Task: give the experimental result for Rh (electrodeposit, sulfate bath).
Answer: Young's modulus 317 GPa

Task: give the experimental result for Si (film, polysilicon, 1.5 um thick).
Answer: Young's modulus 136 GPa

Q: What Young's modulus has been measured for BaTiO3 (c domain, out-of-plane polarization, along c)?
A: 63.6 GPa.

Q: What Young's modulus has been measured for H2O (ice, 269 K)?
A: 9.9 GPa.